Reported measurements

Task: give the experimental result for MgO (373 K).
Answer: thermal conductivity 29 W/(m K)

Q: What thermal conductivity has been measured for La3S4 (approximate, 1273 K)?
A: 2.1 W/(m K).

Q: What thermal conductivity has been measured for Zn (approximate value)?
A: 113 W/(m K).

Q: What thermal conductivity has been measured for GaAs (298 K)?
A: 45 W/(m K).

Task: give the experimental result for Co0.12Ir0.88Sb3 (approximate, total, nearly temperature independent, 500 K).
Answer: thermal conductivity 3 W/(m K)

Q: What thermal conductivity has been measured for Zn?
A: 105 W/(m K).

Q: What thermal conductivity has been measured for ThO2 (single crystal or low-porosity sintered, 373 K)?
A: 10 W/(m K).

Task: give the experimental result for BN (ceramic, hexagonal, hot-pressed, perpendicular to pressing direction, 1273 K).
Answer: thermal conductivity 27 W/(m K)

Task: give the experimental result for Ti (P63/mmc, α, close-packed hexagonal, 33 K).
Answer: thermal conductivity 11 W/(m K)

Task: give the experimental result for Al (498 K).
Answer: thermal conductivity 250 W/(m K)

Task: give the experimental result for Ge0.84Mn0.1Sb0.06Te (lattice part, nominal composition, 298 K).
Answer: thermal conductivity 1.1 W/(m K)

Task: give the experimental result for TaC (298 K).
Answer: thermal conductivity 27 W/(m K)

Task: give the experimental result for K2Bi6.4Sb1.6Se13 (total, not corrected for radiation loss, 298 K).
Answer: thermal conductivity 1.2 W/(m K)

Q: What thermal conductivity has been measured for Nb (normal state, RRR = 33, 20 K)?
A: 85 W/(m K).

Task: give the experimental result for MgO (473 K).
Answer: thermal conductivity 29 W/(m K)

Q: What thermal conductivity has been measured for PbTe (cubic, 500 K)?
A: 1.8 W/(m K).

Q: What thermal conductivity has been measured for GeTe (cubic, 750 K)?
A: 3.7 W/(m K).

Q: What thermal conductivity has been measured for TiB2 (polycrystal, purity > 98%, 1273 K)?
A: 78 W/(m K).

Task: give the experimental result for Pu (δ′, 723 K).
Answer: thermal conductivity 7.7 W/(m K)

Q: What thermal conductivity has been measured for Ga2O3 (β, Co-doped, along [100], 298 K)?
A: 13 W/(m K).

Q: What thermal conductivity has been measured for C (graphite, pyrolytic graphite, in the basal plane, 298 K)?
A: 500 W/(m K).

Q: What thermal conductivity has been measured for NH4Br (polycrystal, solid, pressed at 8000 atm, 83 K)?
A: 6.7 W/(m K).

Task: give the experimental result for TaC (1000 K).
Answer: thermal conductivity 40 W/(m K)

Task: give the experimental result for Ir0.5Rh0.5Sb3 (Im-3, skutterudite, lattice part, 298 K).
Answer: thermal conductivity 9.1 W/(m K)

Task: give the experimental result for Cu0.973Sn0.027 (293 K).
Answer: thermal conductivity 80 W/(m K)

Task: give the experimental result for KCl (from a melt, 83 K).
Answer: thermal conductivity 40 W/(m K)

Q: What thermal conductivity has been measured for C (film, diamond, microcrystalline CVD film, 298 K)?
A: 1000 W/(m K).

Q: What thermal conductivity has been measured for Al2O3 (ceramic, alumina)?
A: 37 W/(m K).

Task: give the experimental result for Si3N4 (ceramic, hot-pressed, typical value).
Answer: thermal conductivity 25 W/(m K)

Q: What thermal conductivity has been measured for BN (ceramic, hexagonal)?
A: 25 W/(m K).

Task: give the experimental result for Au (at 0 or 20 C).
Answer: thermal conductivity 305 W/(m K)

Q: What thermal conductivity has been measured for Zn (173 K)?
A: 114 W/(m K).